Laboratory data

| compound | Curie temperature [K], measured |
|---|---|
| La0.667Sr0.333MnO3 (perovskite, bulk) | 370 |
| Zn0.2976Ni0.6170Cu0.1005Fe1.9899O4 (Fd-3m, spinel) | 683 |
| PtCo | 753 |
| Gd3Ni7B2 (P63/mmc) | 38.5 |
| MnSi (P213, B20, paramagnetic to helimagnetic transition, zero field) | 29.5 |
| MgFe2O4 | 700 |
| FePt (P4/mmm, L1_0 (CuAu type), ordered state, approximate) | 750 |
| TbFe4As12 (Im-3, polycrystal, filled skutterudite, ferromagnetic-like transition, possibly ferrimagnetic or canted) | 38 |
| Co | 1380 |
| UNTe | 59 |
| Ce3Al11 | 6.2 |
| La0.55Pb0.45MnO3 | 350 |
| Mn1.5VTi0.5O4 (Fd-3m, spinel) | 72 |
| NiFe2O4 (ferrimagnetic) | 860 |
| Fe2O3 (maghemite (gamma)) | 948 |
| Gd5Si2Ge2 (monoclinic, lower of two magnetic ordering temperatures, first-order transition) | 276 |